Laboratory data

Researchers measured Ta5Si3 (hexagonal Nowotny, in the basal plane, 293 to 1273 K) and found that its linear thermal expansion coefficient is 6.3 10⁻⁶/K.
When Al2O3 (typical value, along c) is measured, the linear thermal expansion coefficient is 9 10⁻⁶/K.
When Ni (473 K) is measured, the linear thermal expansion coefficient is 13.86 10⁻⁶/K.
Researchers measured Au (mean, from total elongation 0-100 °C, 273 to 373 K) and found that its linear thermal expansion coefficient is 14.2 10⁻⁶/K.
When MgAl2O4 (Fd-3m, spinel, mean, within about 25-1000 C) is measured, the linear thermal expansion coefficient is 9.1 10⁻⁶/K.
Researchers measured Np (P4212, β, 99.97% purity, 550 K) and found that its linear thermal expansion coefficient is 42.8 10⁻⁶/K.
Researchers measured Mg (polycrystal, randomly oriented, mean of several measurements, 273 to 373 K) and found that its linear thermal expansion coefficient is 25.5 10⁻⁶/K.
Researchers measured U (α, orthorhombic, along c, 298 to 398 K) and found that its linear thermal expansion coefficient is 23.2 10⁻⁶/K.
Researchers measured Ca3Fe2(SiO4)3 (Ia-3d, andradite garnet, natural aplome variety, specimen 2, 313 K) and found that its linear thermal expansion coefficient is 7.45 10⁻⁶/K.
When PbWO4 (I41/a, PbWO4-I, scheelite type, in the basal plane, 300 to 450 K) is measured, the linear thermal expansion coefficient is 12.7 10⁻⁶/K.
When NaBr (100 to 200 K) is measured, the linear thermal expansion coefficient is 31 10⁻⁶/K.
When BAs (F-43m, zincblende) is measured, the linear thermal expansion coefficient is 3.85 10⁻⁶/K.
Researchers measured YbGa1.2Si0.8 (P6/mmm, powder, AlB2 type, along c, 100 to 300 K) and found that its linear thermal expansion coefficient is 27 10⁻⁶/K.
Researchers measured Hf2InC (211 MAX phase, along a) and found that its linear thermal expansion coefficient is 7.2 10⁻⁶/K.
Researchers measured BeO (ceramic, mean coefficient up to this temperature, 1273 K) and found that its linear thermal expansion coefficient is 8.9 10⁻⁶/K.
Researchers measured Al (Fm-3m, fcc, 293 to 573 K) and found that its linear thermal expansion coefficient is 25.5 10⁻⁶/K.
Researchers measured Al2TiO5 (ceramic, polycrystalline average, 298 to 1273 K) and found that its linear thermal expansion coefficient is 0.8 10⁻⁶/K.
Researchers measured CsCl (293 K) and found that its linear thermal expansion coefficient is 46.3 10⁻⁶/K.
Researchers measured Gd2Fe14B (P42/mnm, mean linear, from Curie temperature to 1000 K) and found that its linear thermal expansion coefficient is 15.6 10⁻⁶/K.
When ThGeO4 (I41/amd, β, zircon, along c, 293 to 793 K) is measured, the linear thermal expansion coefficient is 4.2 10⁻⁶/K.
When Zn3As2 (300 K) is measured, the linear thermal expansion coefficient is 10.4 10⁻⁶/K.
Researchers measured Zr (in the basal plane, 293 K) and found that its linear thermal expansion coefficient is 5.64 10⁻⁶/K.
When Y3Al5O12 (garnet, Nd-doped laser crystal) is measured, the linear thermal expansion coefficient is 7 10⁻⁶/K.
When Cr0.88Mo0.12 (well-annealed alloy, provisional values, 800 K) is measured, the linear thermal expansion coefficient is 10.6 10⁻⁶/K.